Reported measurements

Bi (76 K) by measurement -> thermal conductivity 0.27 W/(cm K)